Na2ZnSn2S6 is a semiconductor. Its forbidden gap is 2.71 eV. Another example is dithallium pentasulfide (Tl2S5), with a forbidden gap of 1.5 eV.